Laboratory data

- LiBO2(H2O)8: formation enthalpy (experimental) -3397 kJ/mol
- K2HPO4 (298 K): formation enthalpy (experimental) -1779.9 kJ/mol
- SnBr2 (298 K): formation enthalpy (experimental) -260.2 kJ/mol
- C60 (fullerene, 298 K): formation enthalpy (experimental) 2327 kJ/mol
- Li2O2 (298 K): formation enthalpy (experimental) -633 kJ/mol
- SiC (β, 298.15 K): formation enthalpy (experimental) -65 kJ/mol
- Na2S (cubic, 298 K): formation enthalpy (experimental) -372 kJ/mol
- Na3As: formation enthalpy (experimental) -217.7 kJ/mol
- (Co(NH3)5NO2)(NO3)2 (298.15 K): formation enthalpy (experimental) -1089 kJ/mol
- Ni0.80Se (synthesis at 1050 K, recalculated to 298.15 K, 298.15 K): formation enthalpy (experimental) -66.2 kJ/mol
- SbF3: formation enthalpy (experimental) -916.1 kJ/mol
- LiH2PO4 (298 K): formation enthalpy (experimental) -1586.6 kJ/mol
- NaBF4: formation enthalpy (experimental) -1844 kJ/mol
- Ca3P2O8 (298 K): formation enthalpy (experimental) -4117.1 kJ/mol
- RbClO3 (298 K): formation enthalpy (experimental) -392.5 kJ/mol
- UO2Br2(H2O)3 (298.15 K): formation enthalpy (experimental) -2058 kJ/mol
- Fe3O4 (Fd-3m, magnetite, 298.15 K): formation enthalpy (experimental) -1119 kJ/mol
- CuSO4(H2O)5 (298.15 K): formation enthalpy (experimental) -2321 kJ/mol
- CaSO4 (alpha soluble): formation enthalpy (experimental) -1425.2 kJ/mol
- YAl2 (298 K): formation enthalpy (experimental) -151 kJ/mol
- BaCl2(H2O)2 (P21/c, 298 K): formation enthalpy (experimental) -1461 kJ/mol
- Na3Sb (298 K): formation enthalpy (experimental) -219.5 kJ/mol
- Gd6WO12 (298 K): formation enthalpy (experimental) -6410.3 kJ/mol
- B2O3 (298.15 K): formation enthalpy (experimental) -1271.9 kJ/mol
- Zn3P2 (relative to white phosphorus, 298 K): formation enthalpy (experimental) -159 kJ/mol
- Mn3N2 (tetragonal): formation enthalpy (experimental) -204.2 kJ/mol
- HgS (hexagonal, 298 K): formation enthalpy (experimental) -58.2 kJ/mol
- Ca12Al14O33 (298 K): formation enthalpy (experimental) -19414 kJ/mol
- BeI2: formation enthalpy (experimental) -192.46 kJ/mol
- ReSi: formation enthalpy (experimental) -52.718 kJ/mol
- CsCl (α, cubic): formation enthalpy (experimental) -443 kJ/mol
- Sm2O3 (monoclinic B-type, 298.15 K): formation enthalpy (experimental) -1823.6 kJ/mol